Values from experiment

[measured] CsAsSe3(H2O)0.5: monoclinic angle β = 120 °
[measured] LiTa3O8 (M (intermediate-temperature)): monoclinic angle β = 92 °
[measured] BiPO4 (high-temperature form): monoclinic angle β = 96 °
[measured] Pb2SiSe4 (monoclinic): monoclinic angle β = 108 °
[measured] SrMgUO2(CO3)3(H2O)12 (strontium swartzite): monoclinic angle β = 99 °
[measured] KCeGeSe4 (monoclinic): monoclinic angle β = 108 °
[measured] As2Se3: monoclinic angle β = 90 °
[measured] S4N4FeCl3 (β): monoclinic angle β = 95 °
[measured] CuCl2 (monoclinic, 298 K): monoclinic angle β = 121 °
[measured] CdYb4S7 (monoclinic): monoclinic angle β = 104 °
[measured] O (α, phase stable below -243.3 C): monoclinic angle β = 133 °
[measured] Ag5Pb14Sb21S48 (fizélyite, monoclinic): monoclinic angle β = 90 °